Measurements on GaAs (deep acceptor, Cr introduced by diffusion, approximate, for Cr) yield a defect level above the valence band of 0.64 eV.
Measurements on SiC (P63mc, 6H, acceptor, one of several levels listed, for Be) yield a defect level above the valence band of 0.4 eV.
By experiment, one obtains for Si (donor, planar (110) part-of-hexagonal-ring configuration, upper of two donor levels, for trivacancy) a defect level above the valence band of 0.23 eV.
By experiment, one obtains for GaAs (simple acceptor, for Be) a defect level above the valence band of 0.03 eV.
By experiment, one obtains for Si (donor, interstitial-substitutional pair, activation energy, for MnAu pair) a defect level above the valence band of 0.57 eV.
By experiment, one obtains for Si (deeper hole emission level, nearest-neighbour pair, for Fe-Al pair (interstitial Fe, substitutional Al)) a defect level above the valence band of 0.2 eV.
Measurements on Si (donor, 0/+, thermal activation energy, for Au) yield a defect level above the valence band of 0.343 eV.
Measurements on Si (acceptor, optical ionisation energy, about 1e16 dopants per cm3, for B, 4.2 K) yield a defect level above the valence band of 0.046 eV.
Measurements on InP (for Cr) yield a defect level above the valence band of 0.56 eV.
Measurements on Si (electron-irradiated p-type float-zone, for Bi-Cs pair) yield a defect level above the valence band of 0.28 eV.
By experiment, one obtains for Cu2O (acceptor, approximate value, for Cu vacancy) a defect level above the valence band of 0.3 eV.
Measurements on Ge (acceptor, first of two levels, for Zn) yield a defect level above the valence band of 0.03 eV.